Values from experiment

In the laboratory, Sn (hexagonal) shows a work function of 4.38 eV. According to lab measurements, HfO2 (effective work function, 1500 K) has a work function of 3.6 eV. According to lab measurements, Au ((100) face, fcc) has a work function of 5.22 eV. According to lab measurements, NbC (2000 K) has a work function of 3.58 eV. According to lab measurements, W ((100) face, effective value, above 2500 K) has a work function of 4.56 eV. According to lab measurements, Cr (Im-3m, α, bcc) has a work function of 4.5 eV. In the laboratory, Cu shows a work function of 4.87 eV. According to lab measurements, Be (thermionic) has a work function of 4.98 eV.